Values from experiment

Experiments find that CdTe ((100) face, as-deposited electroless contact, HNO3-HBr-tartaric acid etch and washing, with Au) has a Schottky barrier for holes of 0.6 eV.

Experiments find that GaAs ((110) face, in situ cleaved, p-type, with Al) has a Schottky barrier for holes of 0.6 eV.

Experiment gives InP ((100) face, p-type, chemically etched surface, with Co, 300 K) a Schottky barrier for holes of 0.87 eV.

Experiments find that GaAs (p-type, approximate, with Al) has a Schottky barrier for holes of 0.6 eV.

Experiments find that CdTe (with W) has a Schottky barrier for holes of 1.1 eV.

Experiments find that Si (p-type Si, with PtSi) has a Schottky barrier for holes of 0.25 eV.

Experiment gives CuInSe2 (ideality factor 5, with Al) a Schottky barrier for holes of 0.48 eV.

Experiments find that GaAs (p-type, with Ti) has a Schottky barrier for holes of 0.56 eV.

Experiments find that AlSb (p-type, with Au) has a Schottky barrier for holes of 0.56 eV.

Experiments find that Si (p-type Si, with Pd2Si) has a Schottky barrier for holes of 0.35 eV.

Experiment gives GaP (interface Fermi level above valence-band maximum, with Au) a Schottky barrier for holes of 0.94 eV.

Experiments find that Si (optical barrier height, p-type Si, with NiSi) has a Schottky barrier for holes of 0.4 eV.

Experiments find that Si (p-type, approximate, with Mo, 300 K) has a Schottky barrier for holes of 0.42 eV.

Experiment gives Si (p-type, with Pd2Si) a Schottky barrier for holes of 0.35 eV.

Experiments find that Si (thick diode, with Au) has a Schottky barrier for holes of 0.25 eV.

Experiments find that ZrO2 ((001) face, yttria-stabilised substrate, 0.5 monolayer Al at interface, with Ni) has a Schottky barrier for holes of 3.8 eV.

Experiment gives InAs ((110) face, p-type, atomically clean or etched surface, with Au, 80 K) a Schottky barrier for holes of 0.51 eV.

Experiments find that GaAs (p-type, thick Ga, with Ga) has a Schottky barrier for holes of 0.44 eV.

Experiments find that GaAs (p-type, typical value, with Al) has a Schottky barrier for holes of 0.5 eV.

Experiments find that GaAs (p-type, 0.4 ML Ga interlayer, with Sb) has a Schottky barrier for holes of 0.58 eV.

Experiment gives GaAs (p-type, with Al, 300 K) a Schottky barrier for holes of 0.63 eV.

Experiments find that Si ((111) face, p-type, type B epitaxial interface, 7-fold coordinated, with NiSi2) has a Schottky barrier for holes of 0.33 eV.

Experiment gives C (Fd-3m, diamond, chemically cleaned surface, with Au) a Schottky barrier for holes of 2 eV.

Experiments find that Si (Gd/Si interface reacted by annealing at 350 C, with GdSi2) has a Schottky barrier for holes of 0.7 eV.